composition & method & elastic constant C66 [GPa] \\
\hline
Al3Ti (tetragonal) & experiment & 116.5 \\
CeIrIn5 (295 K) & experiment & 42 \\
BaTiO3 (tetragonal, constant electric field, 298 K) & experiment & 113 \\
Be3Al2Si6O18 (P6/mcc, beryl, adiabatic) & experiment & 91 \\
Ca5(PO4)3F (P63/m, fluorapatite) & experiment & 49.5 \\
MnF2 (P42/mnm, rutile, 300 K) & experiment & 72.08 \\
Sc (hcp, 298 K) & experiment & 26.8 \\
HgIn2Te4 (I-42m, defect stannite, 77 K or room temperature) & experiment & 24.1 \\
Mg0.8Fe0.2SiO3 (orthorhombic pyroxene, 298 K) & experiment & 78.1 \\
Al5SiO9.5 (mullite, 298 K) & experiment & 79.2 \\
U (α-U) & experiment & 74.3 \\
K2Pt(CN)4Br0.3(H2O)3 (zero sound, protonated, tetragonal, 90 K) & experiment & 9.3 \\
LiTaO3 (constant field, 298 K) & experiment & 93 \\
Al2SiO4F2 (topaz) & experiment & 130 \\
PbMoO4 (tetragonal, 293 K) & experiment & 35.4 \\
CaF2 (Fm-3m, fluorite) & experiment & 33.8 \\
Zn & experiment & 63 \\
NH4H2PO4 (tetragonal (-42m)) & experiment & 6.88 \\
Ru (P63/mmc, hcp, 298 K) & experiment & 187.4 \\
Mg1.84Fe0.16SiO4 (olivine, 298 K) & experiment & 79.7 \\
AlPO4 & experiment & 30.56 \\
In (extrapolated to 0 K, normal state, 0 K) & experiment & 16.8 \\
CaSO4(H2O)2 (gypsum, 298 K) & experiment & 10.4 \\
ZnO (bulk) & experiment & 44.2 \\
HgS (α, 300 K) & experiment & 13 \\
GaPO4 (constant electric field, 298 K) & experiment & 21.76 \\
Ca0.591Na0.409Mg0.591Al0.409Si2O6 (omphacite, hydrous, about 710 ppm water) & experiment & 76 \\
SiO2 (quartz, 298 K) & experiment & 39.89 \\
FeSiO3 (ferrosilite (orthorhombic pyroxene), 298 K) & experiment & 49 \\
ZrSiO4 (I41/amd, zircon, nonmetamict) & experiment & 48.5 \\
La3Ga5.5Ta0.5O14 (langatate) & experiment & 40.32 \\
BaTiO3 (tetragonal, 298 K) & experiment & 113.12 \\